Reported measurements

- Ni (film, at 2.478 nm): extinction coefficient (experimental) 0.00091